Values from experiment

SiO2 (α-quartz, along c) by measurement -> static permittivity 4.637
CdS (wurtzite, unclamped, along c) by measurement -> static permittivity 10.33
Ta2O5 (amorphous, film, ALD film deposited at 250 C, about 4 at.% H) by measurement -> static permittivity 21
CaF2 (static) by measurement -> static permittivity 6.8
(K0.5Na0.5NbO3)0.94(BaZr0.05Ti0.95O3)0.06 (at 1 kHz) by measurement -> static permittivity 1191
SrTiO3 (film, at 1 GHz, undoped, loss tangent 0.02) by measurement -> static permittivity 215
SiO2 (amorphous, vitreous silica, at 8600 MHz, high hydroxyl, low alkali, 573 K) by measurement -> static permittivity 3.78
BaTiO3 (ceramic, poled, varies with composition and fabrication) by measurement -> static permittivity 1200
As4Se3Te3 (amorphous) by measurement -> static permittivity 17.7
SiO2 (α-quartz, constant stress, along c) by measurement -> static permittivity 4.63
Sr(Ni0.5W0.5)O3 (ceramic, at microwave frequency) by measurement -> static permittivity 18
CaSiO3 (wollastonite) by measurement -> static permittivity 6